Laboratory data

## NbN
Lab-measured results
Young's modulus: 493 GPa

## CaMgSi2O6 (ceramic, diopside, sintered bioceramic)
Lab-measured results
Young's modulus: 170 GPa

## Si3N4 (ceramic, α)
Lab-measured results
Young's modulus: 320 GPa

## Ag0.81In0.14Cd0.05 (15 mass% In, 5 mass% Cd, 298 K)
Lab-measured results
Young's modulus: 79.4 GPa

## Ag (maximum over crystal directions, 298 K)
Lab-measured results
Young's modulus: 115.1 GPa

## BeO (ceramic, 99.9% purity)
Lab-measured results
Young's modulus: 379 GPa

## Ir (annealed)
Lab-measured results
Young's modulus: 517.1 GPa

## CrN (cubic, 298 K)
Lab-measured results
Young's modulus: 450 GPa

## Si3N4 (crystalline)
Lab-measured results
Young's modulus: 385 GPa

## Si3N4 (ceramic, β, hot-pressed with Y2O3 additive, free-abrasive machined)
Lab-measured results
Young's modulus: 324.69 GPa

## Ta (body-centered cubic, 298 K)
Lab-measured results
Young's modulus: 186 GPa

## SiC (polycrystal)
Lab-measured results
Young's modulus: 490 GPa

## Ni (at 273 or 293 K)
Lab-measured results
Young's modulus: 210 GPa

## C (graphite, graphite whisker, extensional modulus along its length, along whisker axis)
Lab-measured results
Young's modulus: 800 GPa

## SiO2 (amorphous, fused quartz fibre, 99.999% SiO2)
Lab-measured results
Young's modulus: 69 GPa

## Ni3Si2 (film, average in polycrystalline thin film)
Lab-measured results
Young's modulus: 167 GPa

## Ir (fcc, 293 K)
Lab-measured results
Young's modulus: 517 GPa

## Nb3Sn (polycrystal, A15, layer on composite tape, substrate contribution corrected, 298 K)
Lab-measured results
Young's modulus: 130 GPa

## Ni (293 K)
Lab-measured results
Young's modulus: 215.75 GPa

## Fe (polycrystal, carbonyl iron, 298 K)
Lab-measured results
Young's modulus: 203 GPa

## Ti50Zr10Cu40 (amorphous)
Lab-measured results
Young's modulus: 59.7 GPa

## Si3N4 (amorphous, film, PECVD)
Lab-measured results
Young's modulus: 210 GPa

## BaF2 (Hill average of single-crystal elastic constants, 195 K)
Lab-measured results
Young's modulus: 68.3 GPa

## Ti0.86Si0.14N (film, PVD coating on cemented carbide, as-deposited, coating-only value)
Lab-measured results
Young's modulus: 500 GPa

## Cu (along [110])
Lab-measured results
Young's modulus: 129 GPa

## HfC (293 K)
Lab-measured results
Young's modulus: 393 GPa

## Zr (hexagonal, 298 K)
Lab-measured results
Young's modulus: 94.5 GPa

## PbTe
Lab-measured results
Young's modulus: 56.9 GPa

## AlSb (F-43m, zincblende, along [011])
Lab-measured results
Young's modulus: 84.7 GPa

## W0.733Re0.267 (polycrystal, bcc, vacuum melted, as wrought, 293 K)
Lab-measured results
Young's modulus: 410 GPa

## Pt0.678Rh0.322 (20 wt% Rh, 1373 K)
Lab-measured results
Young's modulus: 184.6 GPa

## Al (polycrystal, 422 K)
Lab-measured results
Young's modulus: 70.3 GPa